Reported measurements

By experiment, one obtains for TiO2 (C2/m, powder, TiO2-B, 2p3/2, nanowires, C 1s at 284.6 eV, for Ti) a core-level binding energy of 458.4 eV.
By experiment, one obtains for NaNO3 (Na 1s, for Na) a core-level binding energy of 1071.2 eV.
By experiment, one obtains for La (4d3/2, for La) a core-level binding energy of 105.3 eV.
By experiment, one obtains for Mn (2p1/2, for Mn) a core-level binding energy of 650.6 eV.
By experiment, one obtains for Si (Si 2p, substrate line, for Si) a core-level binding energy of 99.3 eV.
Measurements on SiO2 (Si 2p, for Si) yield a core-level binding energy of 103.7 eV.
Measurements on Te (3d3/2, for Te) yield a core-level binding energy of 582.8 eV.
By experiment, one obtains for Pt2Sn3 (4f7/2, treated at 400 °C in vacuum, for Pt) a core-level binding energy of 71.4 eV.
By experiment, one obtains for TiB2 (2p3/2, C 1s at 284.6 eV, for Ti) a core-level binding energy of 454.45 eV.
Measurements on Be (1s, for Be) yield a core-level binding energy of 111.3 eV.
Measurements on BaZrO3 (4d3/2, C1s at 285.0 eV, for Ba) yield a core-level binding energy of 91.6 eV.
Measurements on Cu2S (2s, for S) yield a core-level binding energy of 225.3 eV.
By experiment, one obtains for SrF2 (Fm-3m, fluorite, 4p, charging and energy reference uncertain, for Sr) a core-level binding energy of 28.6 eV.
Measurements on CdTe (Te 3d5/2, for Te) yield a core-level binding energy of 572.7 eV.
Measurements on SrO (1s, C 1s set at 284.9 eV, for O) yield a core-level binding energy of 529 eV.
By experiment, one obtains for I (3d5/2, for I) a core-level binding energy of 619.3 eV.
Measurements on LiNi0.78Co0.1Mn0.1Cr0.02O2 (2p3/2, fitted Cr6+ component, C 1s = 284.6 eV, for Cr) yield a core-level binding energy of 578.2 eV.
By experiment, one obtains for Ce (4d5/2, for Ce) a core-level binding energy of 109 eV.
Measurements on ZnMn(NO)(CN)5(H2O) (N 1s, NO group, for N) yield a core-level binding energy of 402.1 eV.
By experiment, one obtains for Mg3Si2O5(OH)4 (serpentine, 1s, for O) a core-level binding energy of 532.5 eV.
By experiment, one obtains for Sn2S3 (Sn 3d5/2, Sn2+, surface-cleaned, for Sn) a core-level binding energy of 485.82 eV.
By experiment, one obtains for Cs (3s, for Cs) a core-level binding energy of 1217 eV.
By experiment, one obtains for C (monolayer, graphene, C 1s, single-layer graphene on Si-terminated SiC(0001), charge transfer to substrate, for C) a core-level binding energy of 284.75 eV.
By experiment, one obtains for Cd(OH)2 (film, O 1s, sputter-cleaned, partially transformed into CdO, for O) a core-level binding energy of 531.3 eV.
By experiment, one obtains for Ni (Ni 2p, lowest fitted peak, electrodeposited metal, for Ni) a core-level binding energy of 852.9 eV.
By experiment, one obtains for SiC (F-43m, film, 3C, 1s, for C) a core-level binding energy of 283.3 eV.
Measurements on PbSe (3d, species in wear transfer film, C 1s at 284.8 eV, for Se) yield a core-level binding energy of 53.4 eV.
By experiment, one obtains for ZrVCr (2p, relative to Fermi level, for Cr) a core-level binding energy of 573.7 eV.
By experiment, one obtains for LiCl (Cl 2p, for Cl) a core-level binding energy of 200 eV.
By experiment, one obtains for Ni (2p3/2, for Ni) a core-level binding energy of 853.3 eV.
Measurements on MgSO4(H2O)7 (2p, for Mg) yield a core-level binding energy of 51.6 eV.
Measurements on Fe2O3 (Fe 2p1/2, for Fe) yield a core-level binding energy of 724.5 eV.